| composition | reflectance [%], measured |
|---|---|
| CaSO4(H2O)2 (at 33000 nm, gypsum, residual-ray band) | 18.5 |
| Ag3Sb (at 470 nm, dyscrasite, natural mineral, polished section) | 63.4 |
| Ni (film, at 400 nm, freshly evaporated mirror coating, 293 K) | 57 |
| PbSnS2 (Pnma, at 580 nm, teallite, R2, polished section) | 46 |